Task: give the experimental result for La0.95Sr0.05Ga0.9Mg0.1O3 (body-centered orthorhombic perovskite, oxygen-deficient, O3-delta; Czochralski-grown, 298 K).
Answer: unit cell a = 7.79 Å, b = 5.5 Å, c = 5.54 Å

Task: give the experimental result for SrBPO5 (trigonal).
Answer: unit cell c = 6.82 Å

Q: What unit cell has been measured for Sb2Te3 (R-3m, tellurantimony)?
A: a = 4.26 Å, c = 30.52 Å.

Task: give the experimental result for Na2Si2O5 (α, axes in setting P21nb).
Answer: unit cell a = 6.43 Å, b = 15.46 Å

Q: What unit cell has been measured for Li2NiP2S6?
A: a = 5.93 Å, c = 6.72 Å.

Q: What unit cell has been measured for K?
A: a = 5.22 Å.

Q: What unit cell has been measured for CoS?
A: a = 3.38 Å, c = 5.16 Å.

Q: What unit cell has been measured for ThPd3 (P63/mmc, powder, D0_24 (TiNi3 type))?
A: a = 5.86 Å, c = 9.81 Å.

Q: What unit cell has been measured for GeS (SnS type)?
A: b = 3.65 Å.

Q: What unit cell has been measured for Ca2NCl (R-3m)?
A: a = 3.67 Å, c = 19.71 Å.

Q: What unit cell has been measured for Sr2FeO3.20F0.80 (I4/mmm, K2NiF4 type)?
A: a = 3.84 Å, c = 13.06 Å.

Q: What unit cell has been measured for Ba0.5Dy0.5CoO3 (powder, orthorhombic, nominal oxygen content)?
A: a = 5.34 Å, b = 5.44 Å, c = 7.35 Å.

Q: What unit cell has been measured for LiCdCoF6 (P-31c, LiCaAlF6 type)?
A: a = 5.09 Å.

Task: give the experimental result for PrBiS3 (Sb2S3 type).
Answer: unit cell a = 11.2 Å, b = 11.28 Å, c = 3.96 Å

Q: What unit cell has been measured for Na2Sr2Al2(PO4)F9 (bøggildite, monoclinic)?
A: a = 5.25 Å.

Q: What unit cell has been measured for LiZn0.5Ti1.5O4 (spinel, superstructure)?
A: a = 8.37 Å.

Q: What unit cell has been measured for FeMn2O4 (Fd-3m, cubic spinel, 298 K)?
A: a = 8.49 Å.

Task: give the experimental result for Fe2O3 (γ, maghemite).
Answer: unit cell a = 8.35 Å

Task: give the experimental result for Ca(H2O)6Cl2 (P321).
Answer: unit cell a = 7.86 Å

Q: What unit cell has been measured for Hg(OH)F?
A: a = 4.96 Å, b = 5.9 Å, c = 6.86 Å.

Task: give the experimental result for In0.904Sn0.096 (f.c. tetragonal).
Answer: unit cell a = 4.58 Å, c = 5.02 Å

Task: give the experimental result for TiC (fcc, 1773 K).
Answer: unit cell a = 4.38 Å

Task: give the experimental result for CePdP (P63/mmc, Ni2In type).
Answer: unit cell a = 4.25 Å, c = 7.8 Å

Q: What unit cell has been measured for SrSO4 (orthorhombic)?
A: b = 5.35 Å, c = 6.87 Å.